Measured properties

Ni (for Ag, 1123 to 1323 K) by measurement -> diffusion prefactor D0 8.25 cm²/s
W (polycrystal, very low N content, for N, 873 to 1073 K) by measurement -> diffusion prefactor D0 4.3 cm²/s
Ti (for Ga, 873 to 1133 K) by measurement -> diffusion prefactor D0 0.00044 cm²/s
CoSi2 (bulk (lattice) diffusion, approximate, for B) by measurement -> diffusion prefactor D0 0.09 cm²/s
Li (polycrystal, for Ga, 331 to 446 K) by measurement -> diffusion prefactor D0 0.21 cm²/s
CaF2 (for Kr, 973 to 1213 K) by measurement -> diffusion prefactor D0 1e+10 cm²/s
Mg (P63/mmc, hcp, self-diffusion, for Mg, in the basal plane) by measurement -> diffusion prefactor D0 1.5 cm²/s
Nb (Im-3m, bcc, dilute limit, below 250 K, for H) by measurement -> diffusion prefactor D0 9e-05 cm²/s
Pu (polycrystal, δ, for Pu, 623 to 713 K) by measurement -> diffusion prefactor D0 0.0045 cm²/s
Fe (polycrystal, γ, for Co, 1411 to 1613 K) by measurement -> diffusion prefactor D0 1.25 cm²/s
CdS (self-diffusion, Cd pressure 4 atm, only two temperatures, for S) by measurement -> diffusion prefactor D0 2.58e-06 cm²/s
Fe0.8386Cr0.1614 (for Fe, 998 to 1050 K) by measurement -> diffusion prefactor D0 0.27 cm²/s
Fe3O4 (magnetite, self-diffusion, in equilibrium with Fe2O3, for Fe) by measurement -> diffusion prefactor D0 5.2 cm²/s
Fe (γ, chemical diffusion, solid solution range, for P, 1523 to 1623 K) by measurement -> diffusion prefactor D0 28.3 cm²/s
Fe (1.1 wt% C, for C, 1173 to 1523 K) by measurement -> diffusion prefactor D0 0.486 cm²/s
Fe (Im-3m, δ, for N, 1664 to 1809 K) by measurement -> diffusion prefactor D0 0.0078 cm²/s
Ni (for Cu, 1073 to 1323 K) by measurement -> diffusion prefactor D0 0.724 cm²/s
Cu (polycrystal, for Cu, 1133 to 1333 K) by measurement -> diffusion prefactor D0 0.33 cm²/s
Cu0.99Sn0.01 (chemical interdiffusion, for Sn, 973 to 1078 K) by measurement -> diffusion prefactor D0 0.59 cm²/s
Ti (dilute, for Si) by measurement -> diffusion prefactor D0 4.4e-07 cm²/s
ZnS (tracer self-diffusion, for S) by measurement -> diffusion prefactor D0 0.00021 cm²/s
Si (for Fe) by measurement -> diffusion prefactor D0 0.008 cm²/s
Al2O3 (ceramic, Alsint ceramic, for H, 1273 to 1673 K) by measurement -> diffusion prefactor D0 0.00097 cm²/s
SiO2 (amorphous, fused silica, network oxygen diffusion, for O) by measurement -> diffusion prefactor D0 0.012 cm²/s